Q: What melting point has been measured for Mg(NO3)2(H2O)6 (incongruent (peritectic))?
A: 89 °C.

Task: give the experimental result for K4PbCl6.
Answer: melting point 480 °C